Experiment gives K0.95Na0.05Ta0.57Nb0.43O3 a ferroelectric Curie temperature of 30.7 °C.
Experiments find that PbTiO3 (bulk value) has a ferroelectric Curie temperature of 500 °C.
Experiment gives Bi4Ti3O12 a ferroelectric Curie temperature of 675 °C.
Experiments find that Bi0.455Na0.465K0.01Ba0.07Ti0.98Nb0.02O3 (ceramic, textured, Bi0.5Na0.5TiO3 template) has a ferroelectric Curie temperature of 250 °C.
Experiment gives Bi0.42Pb0.58Sc0.42Ti0.58O3 (perovskite) a ferroelectric Curie temperature of 410 °C.
Experiment gives BaTiO3 (perovskite, approximate, cubic to tetragonal) a ferroelectric Curie temperature of 130 °C.
Experiments find that Pb0.94Li0.03Al0.03ZrO3 (film, perovskite, temperature of permittivity maximum, diffuse relaxor-like transition) has a ferroelectric Curie temperature of 173.9 °C.
Experiments find that LiNbO3 (congruent (Li-deficient) composition, approximate) has a ferroelectric Curie temperature of 1140 °C.
Experiments find that K0.8Na0.2NbO3 (tetragonal-cubic transition, at 10 kHz, measured along pseudocubic [011]) has a ferroelectric Curie temperature of 454 °C.
Experiments find that Li0.0582Na0.4559K0.4559Ba0.03Nb0.97Ti0.03O3 (ceramic) has a ferroelectric Curie temperature of 370 °C.
Experiment gives K13.6Na13.1Ba73.3Nb173.3O519.9 (tungsten bronze) a ferroelectric Curie temperature of 453 °C.
Experiments find that Bi2.25Nd0.75Ti1.5W0.5O9 (Cmc21, ceramic, orthorhombic Aurivillius m=2) has a ferroelectric Curie temperature of 617 °C.